Measured properties

composition & method & elastic constant C11 [GPa] \\
\hline
NaCl (Fm-3m, NaCl type) & experiment & 48.6 \\
MgAl2O4 (spinel, 500 K) & experiment & 284.4 \\
Ge (Fd-3m, diamond) & experiment & 128.7 \\
InSb (F-43m, cubic ZnS structure) & experiment & 66.7 \\